Laboratory data

compound	melting point (experimental) [°C]
MnO (cubic)	1840
GeTe (bulk)	725